Experiments find that Tm1.197Fe4B4 (298 K) has a unit cell of a = 6.96 Å.